Experiments find that CaFeSi2O6 (hedenbergite) has a unit cell of a = 9.84 Å, b = 9.02 Å, c = 5.24 Å.
Experiments find that B0.82C0.18N (hexagonal) has a unit cell of a = 2.51 Å, c = 6.66 Å.